composition	thermal conductivity (measured) [W/(m K)]
ZrC (ceramic, 1273 K)	35
Pb (corroding lead, 99.73+% purity, 298 K)	35
Tm (in the basal plane, 150 K)	13
C (Fd-3m, diamond, type II, approximate, 373 K)	1500
CaF2 (cubic)	10
Mn (cubic)	8.4
BeO (ceramic, 99.6% pure, 298 K)	250
Bi2Te3 (298 K)	1.9
Ti2AlC (lattice part, 300 K)	26
C (film, graphite, polyimide-derived film graphitized at 3000 C, about 25 um thick, bulk density about 2.0 g/cm3, in the basal plane, 298 K)	994
Pd (373 K)	73
BN (ceramic, hot-pressed, perpendicular orientation, 1273 K)	27
YB6 (ceramic, 293 K)	29
Bi (298 K)	7.9
TiO2 (P42/mnm, rutile, along c, 200 K)	14
BeO (ceramic, sintered, 0% porosity, 1000 K)	48